Measured properties

composition & method & linear thermal expansion coefficient [10⁻⁶/K] \\
\hline
SrMo0.5V0.5O3 (perovskite, oxygen-deficient, in 10% H2-N2, 373 to 1173 K) & experiment & 12.6 \\
EuS (300 to 800 K) & experiment & 14.2 \\